Experimental results

In the laboratory, Al(NH4)HP3O10 (monoclinic) shows a monoclinic angle β of 119.27 °.
According to lab measurements, K2NbF7 (monoclinic) has a monoclinic angle β of 90 °.
According to lab measurements, Ni2(OH)3Br (botallackite type) has a monoclinic angle β of 90.78 °.
In the laboratory, CaMg2Al4SiO10(OH)2 (clintonite-1M, 298 K) shows a monoclinic angle β of 100.3 °.
According to lab measurements, Mg3Si4O10(OH)2 (talc, 2M1 mica type) has a monoclinic angle β of 99.5 °.
According to lab measurements, NiP2 (NiP2 type, monoclinic, in Ni-P-Sn sample annealed at 200 °C) has a monoclinic angle β of 126.23 °.
According to lab measurements, WO3 (γ (monoclinic, P12_1/n1), 573 K) has a monoclinic angle β of 90.5 °.
According to lab measurements, Sb3Al5O14(OH)2 (bahianite) has a monoclinic angle β of 100 °.
According to lab measurements, Na6Ge2Te6 (monoclinic) has a monoclinic angle β of 119.87 °.
In the laboratory, Na3BN2 (powder, β-Li3BN2 type) shows a monoclinic angle β of 111.32 °.
In the laboratory, BaBr2(H2O)2 shows a monoclinic angle β of 113.48 °.
In the laboratory, AgO (powder, 9 K) shows a monoclinic angle β of 107.66 °.
In the laboratory, Sr9Fe(PO4)7 (powder, whitlockite-related) shows a monoclinic angle β of 112.51 °.
According to lab measurements, CsInP2O7 has a monoclinic angle β of 104.74 °.
According to lab measurements, La2SiWO8 has a monoclinic angle β of 90.5 °.
According to lab measurements, Pb9Sb8S21 (semseyite, monoclinic) has a monoclinic angle β of 105.87 °.
According to lab measurements, LiAlSi4O10 (petalite) has a monoclinic angle β of 112.4 °.
In the laboratory, Bi2Mo2O9 shows a monoclinic angle β of 90.13 °.
According to lab measurements, Li6Tb2O7 has a monoclinic angle β of 109.67 °.
In the laboratory, Ag2S (monoclinic) shows a monoclinic angle β of 125.48 °.
In the laboratory, MgMoO4 shows a monoclinic angle β of 106.9 °.
In the laboratory, CaCO3(H2O)6 (ikaite) shows a monoclinic angle β of 110.53 °.
According to lab measurements, Ca3(NH4)2(P2O7)2(H2O)6 has a monoclinic angle β of 92.47 °.
In the laboratory, V3O7 shows a monoclinic angle β of 96.4 °.